Experimental results

In the laboratory, Cu2V2O7 (α, orthorhombic, average over non-linear range, slight microporosity, 470 to 610 K) shows a linear thermal expansion coefficient of -2.4 10⁻⁶/K.
According to lab measurements, Mn (at STP) has a linear thermal expansion coefficient of 22 10⁻⁶/K.
In the laboratory, Ge (293 K) shows a linear thermal expansion coefficient of 6.2 10⁻⁶/K.
In the laboratory, GaAs (F-43m, zincblende) shows a linear thermal expansion coefficient of 5.9 10⁻⁶/K.
In the laboratory, Hg (solid, 195 to 235 K) shows a linear thermal expansion coefficient of 41 10⁻⁶/K.
According to lab measurements, SrB4O7 (along c) has a linear thermal expansion coefficient of 8 10⁻⁶/K.
In the laboratory, Cu0.903Zn0.097 shows a linear thermal expansion coefficient of 18 10⁻⁶/K.
According to lab measurements, Pb (83 to 273 K) has a linear thermal expansion coefficient of 26 10⁻⁶/K.
According to lab measurements, Y (P63/mmc, α, hcp, in the basal plane, 300 K) has a linear thermal expansion coefficient of 4.6 10⁻⁶/K.
In the laboratory, Ge (77 K) shows a linear thermal expansion coefficient of 1.4 10⁻⁶/K.
According to lab measurements, Pt (1273 K) has a linear thermal expansion coefficient of 10 10⁻⁶/K.
In the laboratory, Ni (commercial purity, 99.4% Ni, wrought, 293 to 373 K) shows a linear thermal expansion coefficient of 13 10⁻⁶/K.
In the laboratory, ZrC shows a linear thermal expansion coefficient of 6 10⁻⁶/K.
In the laboratory, Fe2O3 (R-3c, hematite (α), corundum type, along a, 296 to 673 K) shows a linear thermal expansion coefficient of 7.9 10⁻⁶/K.
According to lab measurements, Pd (373 K) has a linear thermal expansion coefficient of 12 10⁻⁶/K.
In the laboratory, Mo (Im-3m, bcc, 293 to 1866 K) shows a linear thermal expansion coefficient of 6.7 10⁻⁶/K.